Experimental results

## C (graphite, pyrolytic, along c, 400 K)
Measured results
thermal conductivity: 4.15 W/(m K)

## Ce (polycrystal, 373.2 K)
Measured results
thermal conductivity: 13 W/(m K)

## Cu (electrolytic, pure, 573 K)
Measured results
thermal conductivity: 381.46 W/(m K)

## ZnGeP2 (in the basal plane)
Measured results
thermal conductivity: 35 W/(m K)

## ZrSiO4 (I41/amd, zircon, 1273 K)
Measured results
thermal conductivity: 3.5 W/(m K)

## Al2O3 (ceramic, 2% porosity, 150 K)
Measured results
thermal conductivity: 77 W/(m K)

## Ir (Fm-3m, fcc, 273 to 373 K)
Measured results
thermal conductivity: 146 W/(m K)

## C (Fd-3m, film, diamond, CVD)
Measured results
thermal conductivity: 400 W/(m K)

## Ag (873 K)
Measured results
thermal conductivity: 384 W/(m K)

## Bi (purest, 473 K)
Measured results
thermal conductivity: 8.4 W/(m K)

## TiB2 (polycrystal, purity > 98%, 773 K)
Measured results
thermal conductivity: 81 W/(m K)

## GeTe (lattice part, Bi doped, p-type)
Measured results
thermal conductivity: 1.6 W/(m K)

## Hf (hcp, commercially pure, 0.2-3% Zr, 273 K)
Measured results
thermal conductivity: 23.3 W/(m K)

## Si (film, n-type polysilicon, doping dependent)
Measured results
thermal conductivity: 29 W/(m K)

## CdPb2Bi4S9 (total, n-type, 775 K)
Measured results
thermal conductivity: 0.53 W/(m K)

## SrF2 (200 K)
Measured results
thermal conductivity: 13.4 W/(m K)